Experimental results

formula & method & unit cell \\
\hline
Pt2Si (tetragonal, deformed C1) & experiment & a = 5.554 Å, c = 5.923 Å \\
KCoO2 (powder, β) & experiment & a = 5.72 Å, c = 7.4 Å \\
CuUO4(H2O)2 (vandenbrandeite) & experiment & a = 7.86 Å, b = 5.44 Å, c = 6.1 Å \\
Ca3Nd(PO4)3 (I-43d, powder, eulytite) & experiment & a = 9.89 Å \\
VC (Fm-3m, B1 (NaCl), MC_x) & experiment & a = 4.159 Å \\
Na4Yb2Ge4O13 & experiment & a = 14.45 Å, b = 5.6 Å, c = 15.35 Å \\
Ti5O9 (β, triclinic, nonconventional body-centred cell, 298 K) & experiment & a = 5.577 Å, b = 7.117 Å, c = 26.32 Å \\
IrSn (P63/mmc, NiAs type (B8)) & experiment & a = 3.99 Å, c = 5.57 Å \\